GaSb (300 K) | experimental | temperature slope of the gap -0.37 meV/K
Hg0.557Cd0.443Te (optical absorption, 4.2 to 300 K) | experimental | temperature slope of the gap 0.05 meV/K
InP (direct gap E0, linear region above about 150 K, spectroscopic ellipsometry) | experimental | temperature slope of the gap -0.33 meV/K
GaAs (direct gap) | experimental | temperature slope of the gap -0.395 meV/K
Ge (indirect gap, valence Gamma to conduction L, linear coefficient) | experimental | temperature slope of the gap -0.37 meV/K
Ge (thermal gap) | experimental | temperature slope of the gap -0.3 meV/K
PbTe (direct gap) | experimental | temperature slope of the gap 0.4 meV/K
TiO2 (rutile, linear fit) | experimental | temperature slope of the gap -0.66 meV/K
Mg2Si (Fm-3m) | experimental | temperature slope of the gap -0.64 meV/K
InSb (300 K) | experimental | temperature slope of the gap -0.26 meV/K
SiC (alpha, indirect gap, optical transmission) | experimental | temperature slope of the gap -0.33 meV/K
KH3(SeO3)2 (low-temperature phase, below -61.6 C, Z section, optical absorption edge) | experimental | temperature slope of the gap -0.24 meV/K
GaSb (linear fit around 300 K, 300 K) | experimental | temperature slope of the gap -0.38 meV/K
CdS (P63mc, wurtzite) | experimental | temperature slope of the gap -0.52 meV/K
GaN (P63mc, wurtzite, optical measurements, 90 to 373 K) | experimental | temperature slope of the gap -0.39 meV/K
V2O5 (orthorhombic, optical edge, E parallel c, along c) | experimental | temperature slope of the gap -0.61 meV/K
CdTe (linear fit around 300 K, 300 K) | experimental | temperature slope of the gap -0.29 meV/K
Ga0.28In0.72As0.59P0.41 | experimental | temperature slope of the gap -0.39 meV/K
CuInS2 (bulk) | experimental | temperature slope of the gap -0.2 meV/K
BaTiO3 (cubic, polarized light, paraelectric region, optical absorption edge) | experimental | temperature slope of the gap -0.4 meV/K
C (Fd-3m, diamond, indirect gap, average over range, 135 to 295 K) | experimental | temperature slope of the gap -0.054 meV/K
GaSb (F-43m, zincblende) | experimental | temperature slope of the gap -0.41 meV/K
Ga0.47In0.53As (direct gap, derivative of Varshni fit, 298 K) | experimental | temperature slope of the gap -0.37 meV/K
GaSb (direct) | experimental | temperature slope of the gap -0.35 meV/K
CdSnP2 | experimental | temperature slope of the gap -0.28 meV/K
GaAs (linear fit around 300 K, 300 K) | experimental | temperature slope of the gap -0.51 meV/K
InSb (optical gap) | experimental | temperature slope of the gap -0.2 meV/K
CuInSe2 (77 to 300 K) | experimental | temperature slope of the gap -0.3 meV/K